[experimental] UNi2Al3 (hexagonal, approximate amplitude of incommensurate spin density wave, for U): ordered moment = 0.2 μB
[experimental] Fe5Ge3 (P63/mmc, B8_2, 2c site, for Fe, 0 K): ordered moment = 2.4 μB
[experimental] PdMnSb (F-43m, half-Heusler, spin moment only, for Mn): ordered moment = 4 μB
[experimental] MoF3 (distorted ReO3 type, for Mo): ordered moment = 3 μB
[experimental] SrFeO3 (Pm-3m, cubic perovskite, spiral order, near-stoichiometric oxygen, for Fe): ordered moment = 2.7 μB
[experimental] NaCoF3 (Pnma, for Co, 4.2 K): ordered moment = 3.4 μB
[experimental] Fe2.875Cr0.125Al0.5Si0.5 (Fm-3m, powder, DO3, Fe on (A,C) sites, nominal composition, for Fe, 298 K): ordered moment = 1.5 μB
[experimental] Yb2O3 (Ia-3, site II, for Yb, 1.25 K): ordered moment = 1.9 μB
[experimental] Pr0.6Sr0.4MnO3 (perovskite, for Mn): ordered moment = 3.5 μB
[experimental] NdNiO3 (perovskite, large-moment Nd site, for Nd, 0.2 K): ordered moment = 2 μB
[experimental] CrPt (for Cr): ordered moment = 2.2 μB
[experimental] Fe0.25Ni0.75 (atomically ordered, for Fe, 300 K): ordered moment = 3.1 μB
[experimental] Mn3Si (Fm-3m, DO3, B site, for Mn): ordered moment = 1.7 μB
[experimental] FePt3 (Pm-3m, for Fe): ordered moment = 3.3 μB
[experimental] U2N2As (P-3m1, for U, 4.2 K): ordered moment = 1.3 μB
[experimental] Mn2As (site I, for Mn): ordered moment = 3.7 μB